Experimental results

[lab-measured] Fe0.0105Ni0.9895 (273 K): resistivity = 7.2 μΩ cm
[lab-measured] GdBa2Cu3O7 (film, normal state, c-axis oriented film on YSZ-buffered sapphire, in the basal plane, 100 K): resistivity = 66 μΩ cm
[lab-measured] Pt0.910W0.090 (nominal 8.5 wt% W alloy): resistivity = 67 μΩ cm
[lab-measured] Pb (293 K): resistivity = 20 μΩ cm
[lab-measured] TaC (face-centred cubic): resistivity = 25 μΩ cm
[lab-measured] Mn1.90Cu0.10Sb (P4/nmm, Mn2Sb type, tetragonal, antiferromagnetic state, at exchange inversion transition): resistivity = 260 μΩ cm
[lab-measured] Ag0.597Pd0.403 (300 K): resistivity = 21 μΩ cm
[lab-measured] Pb (293 K): resistivity = 22 μΩ cm
[lab-measured] Li (electrical conductivity, 298 K): resistivity = 9.3 μΩ cm
[lab-measured] La0.7Sr0.3MnO3 (rhombohedral perovskite, approximate): resistivity = 1000 μΩ cm
[lab-measured] Al (bulk pure metal, 295 K): resistivity = 2.8 μΩ cm
[lab-measured] Mn (γ, tetragonal, stabilized at room temperature): resistivity = 40 μΩ cm
[lab-measured] WSi2 (tetragonal): resistivity = 12 μΩ cm
[lab-measured] Y0.88Ca0.12Ba2Cu3O6.793 (along c, 100 K): resistivity = 2340 μΩ cm
[lab-measured] Cu0.575Mn0.425 (298 K): resistivity = 118 μΩ cm
[lab-measured] W (99.9% pure, 293 K): resistivity = 5.5 μΩ cm
[lab-measured] Au (fcc, 293 K): resistivity = 2.4 μΩ cm
[lab-measured] Cu (polycrystal, hard drawn, electrical conductor grade): resistivity = 1.8 μΩ cm
[lab-measured] LuSi (298 K): resistivity = 77 μΩ cm
[lab-measured] Mo (bcc, 293 K): resistivity = 5.7 μΩ cm
[lab-measured] Cu57Zr43 (amorphous, metallic glass, at 4.2 K, 4.2 K): resistivity = 180 μΩ cm
[lab-measured] Tl2P8W32O112 (ceramic, sintered, 300 K): resistivity = 790 μΩ cm
[lab-measured] Al (technical conductor grade): resistivity = 2.8 μΩ cm
[lab-measured] Fe0.990Ni0.010 (99 wt% Fe, 400 K): resistivity = 19 μΩ cm
[lab-measured] Tl (hexagonal, 300 K): resistivity = 15 μΩ cm
[lab-measured] TaSi2 (film, typical polycrystalline film, 100-300 nm thick): resistivity = 60 μΩ cm
[lab-measured] Ti (residual resistivity subtracted, 295 K): resistivity = 43 μΩ cm
[lab-measured] U (ideal, residual resistivity subtracted, 295 K): resistivity = 26 μΩ cm
[lab-measured] MoSi2 (along c, 293 K): resistivity = 13 μΩ cm
[lab-measured] SrMoO3 (film, perovskite, conductivity of thin film): resistivity = 18 μΩ cm
[lab-measured] Na (residual resistivity subtracted, 295 K): resistivity = 4.8 μΩ cm
[lab-measured] Pt (99.999% pure, annealed, residual resistivity ratio 5000, 1100 K): resistivity = 38 μΩ cm